| formula | refractive index, lab-measured |
|---|---|
| KNbO3 (at 632.8 nm, orthorhombic mm2, middle principal value) | 2.279 |
| AlSb (at 4500 nm) | 3.174 |
| Mg2PO4F (at 589 nm, greatest principal value) | 1.5824 |
| (CaO)4(Al2O3)(H2O)19 (at 589 nm, α1, in the basal plane) | 1.5 |
| Cu2AsO4(OH) (at 589 nm, olivenite, biaxial crystal) | 1.81 |
| TeO2 (amorphous, at 546.1 nm) | 2.2 |
| GaSb (near band-gap wavelength) | 3.82 |
| Na2Fe(CN)5NO(H2O)2 (at 589 nm, orthorhombic, greatest principal value) | 1.605 |
| CsBr (at 10000 nm, 80 K) | 1.6783 |
| Bi3O(PO4)2OH (at 589 nm, greatest principal value) | 2.13 |
| Y(NO3)3(H2O)4 (at 589 nm, middle principal value) | 1.528 |
| NaAlSi3O8 (at 589 nm, albite, least principal value) | 1.528 |
| Ca3Fe2(SiO4)3 (at 589 nm, andradite) | 1.875 |
| Pb5(GeO4)(VO4)2 (at 630 nm, along z) | 2.275 |
| TiO2 (at 630 nm, tetragonal) | 2.58 |
| BaSi2O5 (Pnma, at 589 nm, sanbornite (β), least principal value) | 1.597 |